{"formula": "Cr (Im-3m, bcc, 293 K)", "source": "experimental", "thermal conductivity [W/(m K)]": 91}
{"formula": "Fe2V0.9Zr0.1Al0.8Si0.2 (total)", "source": "experimental", "thermal conductivity [W/(m K)]": 10}
{"formula": "Al (589 K)", "source": "experimental", "thermal conductivity [W/(m K)]": 227}
{"formula": "C (diamond, type II, insulating, 200 K)", "source": "experimental", "thermal conductivity [W/(m K)]": 4000}
{"formula": "Al2O3 (R-3c, ceramic, α (corundum), 99.5% alumina, 3.87 g/cm3, 1073 K)", "source": "experimental", "thermal conductivity [W/(m K)]": 6.28}
{"formula": "Ru2Si3 (lattice part, n-type, 300 K)", "source": "experimental", "thermal conductivity [W/(m K)]": 4}
{"formula": "SiC (ceramic, 1273 K)", "source": "experimental", "thermal conductivity [W/(m K)]": 53.498}
{"formula": "Pt0.892Rh0.108 (6 wt% Rh)", "source": "experimental", "thermal conductivity [W/(m K)]": 35}
{"formula": "NaF (high-purity crystal 7204205W, 12.5 K)", "source": "experimental", "thermal conductivity [W/(m K)]": 17300}
{"formula": "Si (film, polycrystalline CMOS gate poly-Si film)", "source": "experimental", "thermal conductivity [W/(m K)]": 18}
{"formula": "SiC (ceramic, solid-state-sintered)", "source": "experimental", "thermal conductivity [W/(m K)]": 102}
{"formula": "AlN (P63mc, polycrystal, wurtzite, highest value reached)", "source": "experimental", "thermal conductivity [W/(m K)]": 260}
{"formula": "Fe (Armco iron, approximate, at unspecified elevated temperature)", "source": "experimental", "thermal conductivity [W/(m K)]": 34.6}
{"formula": "Au0.504Ag0.496 (approximate value, 77 K)", "source": "experimental", "thermal conductivity [W/(m K)]": 24}
{"formula": "NaF (polycrystal, pressed at 8,000 atm, 83 K)", "source": "experimental", "thermal conductivity [W/(m K)]": 51.9}
{"formula": "TiB2 (ceramic, 373 K)", "source": "experimental", "thermal conductivity [W/(m K)]": 70}
{"formula": "Cu6Ge2SnSe9 (solid solution, as synthesised, not annealed)", "source": "experimental", "thermal conductivity [W/(m K)]": 2.97}
{"formula": "Cu2GeSe3 (tetragonal, with excess Ge, 300 K)", "source": "experimental", "thermal conductivity [W/(m K)]": 2.4}
{"formula": "Ti (polycrystal, commercial purity (JIS grade 2, TP340))", "source": "experimental", "thermal conductivity [W/(m K)]": 17}
{"formula": "SiO2 (polycrystal, quartz, polycrystalline average)", "source": "experimental", "thermal conductivity [W/(m K)]": 7.8}
{"formula": "W (473 K)", "source": "experimental", "thermal conductivity [W/(m K)]": 141.9}
{"formula": "S (353 K)", "source": "experimental", "thermal conductivity [W/(m K)]": 0.216}
{"formula": "Cu (99.9% pure, 373 to 1113 K)", "source": "experimental", "thermal conductivity [W/(m K)]": 359}
{"formula": "Bi (rhombohedral)", "source": "experimental", "thermal conductivity [W/(m K)]": 8.37}
{"formula": "V (polycrystal, 973.2 K)", "source": "experimental", "thermal conductivity [W/(m K)]": 38}
{"formula": "BN (hexagonal, 293 K)", "source": "experimental", "thermal conductivity [W/(m K)]": 25.12}
{"formula": "W (bcc)", "source": "experimental", "thermal conductivity [W/(m K)]": 174.3}
{"formula": "SiC (1148 K)", "source": "experimental", "thermal conductivity [W/(m K)]": 41.9}
{"formula": "Fe (pure, 293 K)", "source": "experimental", "thermal conductivity [W/(m K)]": 80}
{"formula": "Ca3Co4O9 (polycrystal, misfit-layered, 298 K)", "source": "experimental", "thermal conductivity [W/(m K)]": 1}
{"formula": "Au", "source": "experimental", "thermal conductivity [W/(m K)]": 304}
{"formula": "Mg2SiO4 (Pnma, ceramic, forsterite, 373 K)", "source": "experimental", "thermal conductivity [W/(m K)]": 5.4}